Laboratory data

[experimental] Rb3W2Cl9 (298 K): formation enthalpy = -2477 kJ/mol
[experimental] Na2SeO3(H2O)5 (298.15 K): formation enthalpy = -2404.7 kJ/mol
[experimental] Ni0.35Si0.65 (cubic, 298 K): formation enthalpy = -31.4 kJ/mol
[experimental] Hg2(N3)2: formation enthalpy = 593 kJ/mol